Measured properties

composition & method & valence band width [eV] \\
\hline
Mg (occupied bandwidth (Fermi energy)) & experiment & 6.1 \\
Al & experiment & 11.5 \\
ZrS3 (ZrSe3 type, upper p-like valence band only) & experiment & 6.5 \\
NaBr & experiment & 3.8 \\
EuS (valence p band only, excluding the 4f7 level above it) & experiment & 3 \\
NaI & experiment & 3.3 \\
GaAs (F-43m, zincblende, bottom edge of valence-band spectrum, uncorrected for broadening) & experiment & 14.4 \\